Measured properties

- Nd (hcp): density (measured) 7.004 g/cm³
- NpBr3: density (measured) 6.62 g/cm³
- Ti5Si3: density (measured) 4.3 g/cm³
- Ag3SbS3 (R3c, pyrargyrite): density (measured) 5.83 g/cm³
- SnF4 (292 K): density (measured) 4.78 g/cm³
- (NH4)2PtI6 (cubic): density (measured) 4.61 g/cm³
- Ga (orthorhombic, 295 K): density (measured) 5.97 g/cm³
- Nb (Im-3m, bcc): density (measured) 8.567 g/cm³
- Pb2Se2O7 (orthorhombic, calculated from X-ray cell): density (measured) 6.454 g/cm³
- NaAlSi2O6(H2O) (analcime, specific gravity of mineral): density (measured) 2.26 g/cm³
- NiSb (P63/mmc, breithauptite): density (measured) 8.74 g/cm³
- Na6W7O24(H2O)16 (given as specific gravity): density (measured) 3.987 g/cm³